Experimental results

Measurements on LiInSe2 (yellow crystal, composition varies with colour) yield a melting point of 893 °C. By experiment, one obtains for Ba2SrWO6 a melting point of 1400 °C. Measurements on PF3Cl2 (molecular) yield a melting point of -124 °C. By experiment, one obtains for S3N3F3 a melting point of 74 °C. Measurements on CaAl2Si2O8 (calcium feldspar, triclinic) yield a melting point of 1550 °C. Measurements on Al4C3 (decomposes) yield a melting point of 2230 °C. Measurements on Ag0.7Pd0.3 yield a melting point of 1225 °C. Measurements on TiO2 yield a melting point of 1850 °C. By experiment, one obtains for Ga2Se3 (congruent) a melting point of 1007 °C. By experiment, one obtains for PbS (Fm-3m, rocksalt) a melting point of 1077 °C. Measurements on Ca2Fe2O5 (incongruent) yield a melting point of 1436 °C. By experiment, one obtains for Se2O2F8 (dimeric SeOF4) a melting point of -12 °C. By experiment, one obtains for ZrN (face-centred cubic) a melting point of 2980 °C. By experiment, one obtains for Ca4Al2Fe2O10 (orthorhombic) a melting point of 1418 °C. By experiment, one obtains for SO2(NH2)2 (orthorhombic) a melting point of 91.5 °C. Measurements on Si (polycrystal, doped poly-Si) yield a melting point of 1410 °C. By experiment, one obtains for Cs3ScF6 (cryolite type) a melting point of 1084 °C. By experiment, one obtains for XeF3Sb2F11 (triclinic) a melting point of 82 °C. By experiment, one obtains for Ca0.07Zr0.93O1.93 (liquidus maximum of solid solution) a melting point of 2622 °C. By experiment, one obtains for P a melting point of 44.25 °C. Measurements on Pt0.831Pd0.169 (liquidus) yield a melting point of 1755 °C. Measurements on Y2BaCuO5 (incongruent, in air, approximate) yield a melting point of 1270 °C. By experiment, one obtains for Sm(BrO3)3(H2O)9 (hexagonal) a melting point of 75 °C. Measurements on Re3Ta yield a melting point of 2700 °C. Measurements on Ni3B (Pnma, Fe3C type) yield a melting point of 1170 °C. By experiment, one obtains for V (Im-3m, bcc) a melting point of 1900 °C. By experiment, one obtains for SiO2 a melting point of 1710 °C. By experiment, one obtains for BaTiO3 (approximate) a melting point of 1625 °C. By experiment, one obtains for NiO (NaCl type) a melting point of 1990 °C. By experiment, one obtains for Se4S4 a melting point of 113 °C. By experiment, one obtains for Cu (polycrystal, cast, >99.95% Cu) a melting point of 1083 °C. By experiment, one obtains for PbSO4 (approximate) a melting point of 1087 °C.